Experimental results

GaAs (desorption energy, for As4) by measurement -> heat of adsorption 0.58 eV
Cu (for CO) by measurement -> heat of adsorption 0.6 eV
Mo (polycrystal, mean desorption energy, neutrals and ions averaged, for Cl) by measurement -> heat of adsorption 4.12 eV
Mo ((110) face, coverage close to zero, for La) by measurement -> heat of adsorption 4.9 eV
NaCl ((100) face, single adatoms, from island nucleation experiments, for Pd) by measurement -> heat of adsorption 0.78 eV
Pd (film, hydrogen in argon, from coverage at Pd-SiO2 interface, for H2, 443 to 513 K) by measurement -> heat of adsorption 1.21 eV
Mo (polycrystal, mean desorption energy, neutrals and ions averaged, for Na) by measurement -> heat of adsorption 2.6 eV